Measured properties

formula, source, longitudinal speed of sound [km/s]
"Mg2SiO4 (Pnma, forsterite, isotropic average from elastic moduli, 298 K)", lab-measured, 8.57
Yb (293 K), lab-measured, 1.946
"Pb5(GeO4)(VO4)2 (hexagonal, along c, 293 K)", lab-measured, 3.427
"SiO2 (alpha-quartz, isotropic average from single crystal, 298 K)", lab-measured, 6.047
"Fe (polycrystal, 293 K)", lab-measured, 5.85
"Co2SnO4 (Fd-3m, polycrystal, spinel)", lab-measured, 6
"Al2O3 (R-3c, polycrystal, α-corundum structure, bulk density 3.987 g/cm3)", lab-measured, 10.8
"SiO2 (amorphous, vitreous silica, 298 K)", lab-measured, 5.9655
"TiO2 (P42/mnm, rutile, Hill average from single-crystal constants, 298 K)", lab-measured, 9.253
"TiB2 (ceramic, ceramic of density 4.452 g/cm3)", lab-measured, 10.93
H2O (ice), lab-measured, 3.6
Al, lab-measured, 6.355